Researchers measured Mn3Ag0.3Cu0.7N and found that its magnetic order is antiferromagnetic. When NdRh2Zn20 (Fd-3m, powder, CeCr2Al20 type) is measured, the magnetic order is antiferromagnetic. Researchers measured DyFeO3 (Pnma, orthorhombic Pbnm, Dy and Fe sublattices both antiferromagnetic, below Dy ordering temperature) and found that its magnetic order is antiferromagnetic. Researchers measured TbMnO3 (perovskite) and found that its magnetic order is antiferromagnetic. When Au2MnIn is measured, the magnetic order is ferromagnetic. Researchers measured BiFeO3 (perovskite, G-type, incommensurate cycloidal) and found that its magnetic order is antiferromagnetic. When Mn0.5Zn0.5F2 is measured, the magnetic order is antiferromagnetic. Researchers measured Cr (cubic) and found that its magnetic order is antiferromagnetic.